compound	refractive index (measured)
CdS (at 1058.2 nm, in the basal plane)	2.327
KHCO3 (at 589 nm, monoclinic, single value listed)	1.482
Si (at 500 nm)	4.35
Tl2SeO4 (at 589 nm, least principal value)	1.9493